Iron hemiboride (Fe2B) is a metal, with no forbidden gap. K2Au4CdS4 possesses a forbidden gap of 2.79 eV.